{"formula": "K4Mo(CN)8 (anhydrous salt, 298 K)", "source": "experimental", "density [g/cm³]": 2.337}
{"formula": "Be (polycrystal, grade S-200-FH)", "source": "experimental", "density [g/cm³]": 1.85}
{"formula": "CaHPO4(H2O)2 (298 K)", "source": "experimental", "density [g/cm³]": 2.3}
{"formula": "NaAlSi3O8 (albite, specific gravity)", "source": "experimental", "density [g/cm³]": 2.64}
{"formula": "Mo (initial density of shock samples)", "source": "experimental", "density [g/cm³]": 10.206}
{"formula": "CrIn2S4 (Fd-3m, spinel)", "source": "experimental", "density [g/cm³]": 4.58}
{"formula": "KBF(CN)3 (triclinic, calculated from X-ray cell)", "source": "experimental", "density [g/cm³]": 1.505}
{"formula": "CaB6 (298 K)", "source": "experimental", "density [g/cm³]": 2.49}